Values from experiment

## Ca2SiO4 (larnite, printed as specific gravity)
Measured results
density: 3.28 g/cm³

## Co (P63/mmc, hcp, 298 K)
Measured results
density: 8.804 g/cm³

## Cs (Im-3m, bcc, 293 K)
Measured results
density: 1.8785 g/cm³

## K3Fe(CN)6 (P21/c, monoclinic)
Measured results
density: 1.894 g/cm³